Values from experiment

formula & method & bond length [Å] \\
\hline
C (Fd-3m, diamond, for C-C) & experiment & 1.54 \\
Ca2P2O7 (P41, β, to bridging oxygen, first anion, metastable phase, for P-O, 298 K) & experiment & 1.62 \\